Values from experiment

[experimental] Hf0.44Zr0.44Ti0.12CoSb0.8Sn0.2 (polycrystal, half-Heusler): nanoindentation hardness = 12.8 GPa
[experimental] Cr2AlC (film, cold-sprayed coating): nanoindentation hardness = 11.3 GPa
[experimental] Si (N-doped Czochralski wafer, Hi-Lo-Hi annealed, 5 mN load): nanoindentation hardness = 10.8 GPa
[experimental] FeAlCuCrCoMn (film, fcc, magnetron sputtered coating): nanoindentation hardness = 17.5 GPa
[experimental] Si (polycrystal, as-grown fluidized-bed granules): nanoindentation hardness = 9.7 GPa
[experimental] Ti3AlC2 (polycrystal, within single grains, limiting value at large depth): nanoindentation hardness = 11.4 GPa
[experimental] Bi3Se2Te (film, 200 nm PLD film grown at 2.0e-3 Torr He, nanocrystalline): nanoindentation hardness = 3 GPa
[experimental] C (disordered graphite-like, indentation hardness; particles from ball-milled C60 at 8 GPa, 900 C): nanoindentation hardness = 23 GPa
[experimental] Cr0.50Al0.50N (film, arc ion plated coating): nanoindentation hardness = 30 GPa
[experimental] Ta2O5 (amorphous, film, 70 nm film on Si, 10 nm depth): nanoindentation hardness = 8.2 GPa
[experimental] Bi2Se3 (film, on c-plane sapphire, approximate): nanoindentation hardness = 1.8 GPa
[experimental] Ti2AlN (film, monocrystalline (001) film on MgO(111)): nanoindentation hardness = 16.1 GPa
[experimental] SiO2 (quartz, grains in sandstone, orientation unknown, mean of fitted distribution peak, 298 K): nanoindentation hardness = 15.7 GPa
[experimental] Ge ((111) face): nanoindentation hardness = 10.1 GPa
[experimental] Cu3Sn (ε, orthorhombic): nanoindentation hardness = 6.32 GPa
[experimental] GaN (P63mc, wurtzite, 300 K): nanoindentation hardness = 15.5 GPa